{"formula": "CaCO3 (vaterite, 298 K)", "source": "experimental", "unit cell": "a = 7.135 Å, c = 8.524 Å"}
{"formula": "Al5Co2 (P63/mmc)", "source": "experimental", "unit cell": "a = 7.672 Å, c = 7.605 Å"}
{"formula": "Co2N (anti-CaCl2 type)", "source": "experimental", "unit cell": "a = 4.606 Å, b = 4.344 Å, c = 2.853 Å"}
{"formula": "Ta0.9W0.1S2 (P-3m1, CdI2 type)", "source": "experimental", "unit cell": "a = 3.331 Å, c = 5.944 Å"}
{"formula": "Sr(In0.5Nb0.5)O3", "source": "experimental", "unit cell": "a = 4.057 Å"}
{"formula": "NiSeO4 (powder, NiSO4 type, 687 K)", "source": "experimental", "unit cell": "a = 5.428 Å, b = 8.118 Å, c = 6.43 Å"}
{"formula": "Ba2Ti9O20 (triclinic)", "source": "experimental", "unit cell": "a = 7.471 Å, b = 14.081 Å, c = 14.344 Å"}
{"formula": "U (alpha)", "source": "experimental", "unit cell": "a = 2.85 Å, b = 5.86 Å, c = 4.94 Å"}
{"formula": "Ba5CaLa2Fe4O15 (P63mc, Ba6Nd2Al4O15 type)", "source": "experimental", "unit cell": "a = 11.77 Å, c = 7.039 Å"}
{"formula": "I (orthorhombic)", "source": "experimental", "unit cell": "a = 4.787 Å, b = 7.226 Å, c = 9.793 Å"}
{"formula": "KSbF3Cl", "source": "experimental", "unit cell": "a = 8.117 Å, b = 14.755 Å, c = 8.012 Å"}
{"formula": "Sr(OH)2(H2O)8 (P4/mcc, tetragonal)", "source": "experimental", "unit cell": "a = 8.97 Å, c = 11.55 Å"}